Experimental results

According to lab measurements, ZnSO4(H2O) (C2/c, 298 K) has a standard entropy of 146 J/(mol K).
In the laboratory, PbBr2 (Pnma, 298 K) shows a standard entropy of 161 J/(mol K).
According to lab measurements, HgO (red orthorhombic, 298 K) has a standard entropy of 70 J/(mol K).
According to lab measurements, PH4I (298 K) has a standard entropy of 123 J/(mol K).
According to lab measurements, AlCl3 (CrCl3 type, 298 K) has a standard entropy of 111 J/(mol K).
According to lab measurements, VO (face-centred cubic, NaCl type, 298 K) has a standard entropy of 39 J/(mol K).
According to lab measurements, Sn(OH)2 (amorphous) has a standard entropy of 155 J/(mol K).
In the laboratory, (Co(NH3)6)(NO3)3 (298.15 K) shows a standard entropy of 469 J/(mol K).
In the laboratory, B(OH)3 (298.15 K) shows a standard entropy of 89 J/(mol K).
In the laboratory, LiClO4 (298 K) shows a standard entropy of 120 J/(mol K).
In the laboratory, BeSO4(H2O)4 (298 K) shows a standard entropy of 236 J/(mol K).
In the laboratory, La2(WO4)3 shows a standard entropy of 343 J/(mol K).
According to lab measurements, SnCl2 (orthorhombic) has a standard entropy of 132 J/(mol K).
According to lab measurements, PbS (298.15 K) has a standard entropy of 91 J/(mol K).
In the laboratory, CaSO4 (anhydrous, 298 K) shows a standard entropy of 107 J/(mol K).
According to lab measurements, Ti2O3 (α, 298 K) has a standard entropy of 77 J/(mol K).
According to lab measurements, MoOCl4 has a standard entropy of 202 J/(mol K).
According to lab measurements, V4O7 (298 K) has a standard entropy of 218 J/(mol K).
According to lab measurements, LiCl (298 K) has a standard entropy of 59 J/(mol K).
According to lab measurements, Sr (Fm-3m, fcc, 298 K) has a standard entropy of 54 J/(mol K).
In the laboratory, KCr(SO4)2(H2O)12 (cubic) shows a standard entropy of 708 J/(mol K).
In the laboratory, Cu3(OH)2(CO3)2 (azurite, 298 K) shows a standard entropy of 254 J/(mol K).
According to lab measurements, AlCl3 (298.15 K) has a standard entropy of 111 J/(mol K).
According to lab measurements, CrN (carlsbergite, 298.15 K) has a standard entropy of 37 J/(mol K).